compound, source, unit cell
CaMgB6O11(H2O)6 (hydroboracite), measured, "b = 6.62 Å, c = 8.24 Å"
Ti2GeC (P63/mmc), measured, "a = 3.07 Å, c = 12.93 Å"
"MnNiGe (orthorhombic ordered Co2P type, 298 K)", measured, "a = 6.042 Å, b = 3.755 Å, c = 7.086 Å"
"LaFe0.95Zr0.05O3 (powder, orthorhombic perovskite, 298 K)", measured, "a = 5.588 Å, b = 7.863 Å, c = 5.566 Å"